Values from experiment

Researchers measured AlOOH (Pmn21, δ, to CaCl2-type structure (Pnnm), approximate value) and found that its transition pressure is 8 GPa.
Researchers measured GaP (F-43m, zincblende, to site-disordered Cmcm structure) and found that its transition pressure is 24 GPa.
Researchers measured SrS (Fm-3m, NaCl type, to CsCl type (coordination 6 to 8)) and found that its transition pressure is 18 GPa.
When H2O (P42/nmc, ice VI, to ice VII, 298 K) is measured, the transition pressure is 2.2 GPa.
Researchers measured KNO3 (II, to phase III, 333 K) and found that its transition pressure is 0.23 GPa.
When CdAl2S4 (tetragonal, to disordered NaCl-type) is measured, the transition pressure is 10 GPa.
When KHSO4 (between modifications II and III, 389.8 K) is measured, the transition pressure is 0.29 GPa.
When CaCO3 (CaCO3-II, to CaCO3-I (calcite), on decompression, 298 K) is measured, the transition pressure is 0.4 GPa.
When Na (incommensurate tI19.3 (Na-V), to hP4-La type (Na-VI), 298 K) is measured, the transition pressure is 200 GPa.
When Zr(WO4)2 (cubic, to orthorhombic) is measured, the transition pressure is 0.3 GPa.
Researchers measured KHSO4 (III, to phase IV, 389.6 K) and found that its transition pressure is 0.29 GPa.
Researchers measured Hg (mC6-Hg, to hP2-Mg type (hcp), 298 K) and found that its transition pressure is 37 GPa.
Researchers measured Bi2O3 (β, to isostructural phase, second order, approximate) and found that its transition pressure is 2 GPa.
When SrBr2 (to PbCl2 type, coordination 9) is measured, the transition pressure is 3 GPa.
When Ca2RuO4 (Pbca, S-Pbca, to L-Pbca structure, 298 K) is measured, the transition pressure is 0.5 GPa.
When GaSb (F-43m, zincblende, to beta-Sn structure) is measured, the transition pressure is 6.2 GPa.
When Hg0.91Mn0.09Te (F-43m, zincblende, to cinnabar) is measured, the transition pressure is 2.4 GPa.
Researchers measured NH4NO3 (I, to phase II, 416 K) and found that its transition pressure is 0.2 GPa.
When FeO (Fm-3m, NaCl type, to rhombohedral; approximate; cation-deficient wustite, 298 K) is measured, the transition pressure is 18 GPa.
Researchers measured Ca (to Ca-III, 300 K) and found that its transition pressure is 35 GPa.
Researchers measured Ce (γ, to α phase, average of forward and reverse) and found that its transition pressure is 0.67 GPa.
When Fe (Im-3m, bcc, to hcp, onset on compression, complete at 16.2 GPa, 298 K) is measured, the transition pressure is 14 GPa.
Researchers measured H2O (Pn-3m, ice VII, to ice X (proton symmetrization)) and found that its transition pressure is 70 GPa.
Researchers measured Cs (Im-3m, bcc, to fcc) and found that its transition pressure is 2.2 GPa.
Researchers measured Br2 (molecular solid, molecular dissociation to monatomic structure) and found that its transition pressure is 80 GPa.
When KCl (Fm-3m, NaCl type, to CsCl type, shock compression, along [110]) is measured, the transition pressure is 2.2 GPa.
Researchers measured CaCO3 (CaCO3-II, to CaCO3-III, on compression, 298 K) and found that its transition pressure is 2.2 GPa.
When AgGaS2 (second transition, to disordered NaCl or alpha-NaFeO2 structure, 300 K) is measured, the transition pressure is 12 GPa.
When Sr (bcc, to Sr III, approximate) is measured, the transition pressure is 26 GPa.
Researchers measured NaCl (Fm-3m, B1, to B2, CsCl type) and found that its transition pressure is 27 GPa.
When H2O (ice V, to ice VI, at triple point with liquid, 273.31 K) is measured, the transition pressure is 0.63 GPa.
When InSb (F-43m, zincblende, to orthorhombic Cmcm, slow loading, approximate, 298 K) is measured, the transition pressure is 2 GPa.